| Material | Gap (eV) |
|---|---|
| Ag2BaGeS4 | 2.12 |
| BaIrO3 | 0.15 |
| BaZnGeSe4 | 2.46 |
| Be0.6Zn0.4O | 5.01 |